Values from experiment

formula & method & melting point [K] \\
\hline
ZrBe13 & experiment & 2020 \\
Al2O3 (hexagonal) & experiment & 2320 \\
Te & experiment & 723 \\
O3 (solid) & experiment & 81 \\
Ti (Im-3m, bcc) & experiment & 1950 \\
Zn & experiment & 694 \\
Al (bulk, approximate value) & experiment & 933 \\
PrB6 & experiment & 2880 \\
Fe & experiment & 1810 \\
NaF (cubic) & experiment & 1270 \\
Pt (approximate) & experiment & 2040 \\
Al5Fe2 & experiment & 1440 \\
TiN & experiment & 3200 \\
Fe3O4 (magnetite) & experiment & 1860 \\
AuPb2 & experiment & 527 \\
Rb (Im-3m, bcc) & experiment & 312 \\
W (Im-3m, bcc) & experiment & 3700 \\
CdSe (hexagonal) & experiment & 1510 \\
Ni5P2 & experiment & 1450 \\
Bi (R-3m, A7) & experiment & 545 \\
NaAlSi3O8 & experiment & 1370 \\
Kr (ccp) & experiment & 116 \\
As2Se3 (P21/c) & experiment & 633 \\
Kr (Fm-3m, fcc) & experiment & 117 \\
Ag4RbI5 (incongruent, peritectic decomposition) & experiment & 503 \\
Cu5Gd (P6/mmm, high-temperature, CaCu5 type, incongruent, peritectic) & experiment & 1200 \\
Ho2O3 & experiment & 2660 \\
Sc2O3 & experiment & 2660 \\
Be (hexagonal) & experiment & 1560 \\
Nb & experiment & 2740 \\
Al2O3 (R-3c, sapphire) & experiment & 2300 \\
NiO (Fm-3m, NaCl type) & experiment & 2230 \\